Values from experiment

compound & method & transverse speed of sound [km/s] \\
\hline
CaF2 (fluorite, polarised along [001], along [110], 298 K) & experiment & 3.3 \\
Na2Al2Si3O10(H2O)2 (natrolite, displacement along [010], along [100]) & experiment & 4.34 \\
NaF (along [111]) & experiment & 3.46 \\
Na0.7WO3 (cubic, Hill average of measured adiabatic single-crystal elastic constants, 436 K) & experiment & 3.895 \\